Laboratory data

NiSeO4 (from polynomial fit up to 500 C, along b, 273 K) | lab-measured | linear thermal expansion coefficient 5.3 10⁻⁶/K
BaB2Si2O8 (powder, maleevite, along b, 303 to 1173 K) | lab-measured | linear thermal expansion coefficient 5 10⁻⁶/K
MgAg (800 K) | lab-measured | linear thermal expansion coefficient 25 10⁻⁶/K
Sn (white, 273 to 373 K) | lab-measured | linear thermal expansion coefficient 23 10⁻⁶/K
ZrC (300 to 873 K) | lab-measured | linear thermal expansion coefficient 6.8 10⁻⁶/K
Sn (β) | lab-measured | linear thermal expansion coefficient 21 10⁻⁶/K
Y0.2Sr0.8V0.9Al0.1O3 (oxygen-nonstoichiometric (3-delta), in 10% H2-N2, 300 to 1223 K) | lab-measured | linear thermal expansion coefficient 15 10⁻⁶/K
Ce (fcc) | lab-measured | linear thermal expansion coefficient 6.3 10⁻⁶/K
BeAl2O4 (chrysoberyl, along b, 298 K) | lab-measured | linear thermal expansion coefficient 5.8 10⁻⁶/K
Pt0.678Rh0.322 (273 to 1173 K) | lab-measured | linear thermal expansion coefficient 10 10⁻⁶/K
Al2O3 (ceramic, 99.9% Al2O3, 298 to 1273 K) | lab-measured | linear thermal expansion coefficient 8 10⁻⁶/K
Nd (dhcp) | lab-measured | linear thermal expansion coefficient 9.5 10⁻⁶/K
ZnO (hexagonal, along a) | lab-measured | linear thermal expansion coefficient 6.5 10⁻⁶/K
LaPO4 (P21/c, monazite, 1273 K) | lab-measured | linear thermal expansion coefficient 10 10⁻⁶/K
PdO (P42/mmc, tetragonal, along c, 293 to 1023 K) | lab-measured | linear thermal expansion coefficient 7.7 10⁻⁶/K
Pt0.9Ir0.1 (293 K) | lab-measured | linear thermal expansion coefficient 8.3 10⁻⁶/K
InN (P63mc, wurtzite, along a, 553 K) | lab-measured | linear thermal expansion coefficient 5.6 10⁻⁶/K
CaF2 (approximate value, 298 K) | lab-measured | linear thermal expansion coefficient 17 10⁻⁶/K
SiO2 (quartz, along c, 273 to 691 K) | lab-measured | linear thermal expansion coefficient 10 10⁻⁶/K
Al2O3 (in the basal plane, 800 K) | lab-measured | linear thermal expansion coefficient 7.2 10⁻⁶/K
Ba2Co9O14 | lab-measured | linear thermal expansion coefficient 22 10⁻⁶/K
S | lab-measured | linear thermal expansion coefficient 74 10⁻⁶/K
Mo (130 K) | lab-measured | linear thermal expansion coefficient 3.5 10⁻⁶/K
Cu0.935Ni0.065 | lab-measured | linear thermal expansion coefficient 16 10⁻⁶/K